{"formula": "GaSb (direct gap, Faraday rotation, 77 to 296 K)", "source": "lab-measured", "temperature slope of the gap [meV/K]": -0.37}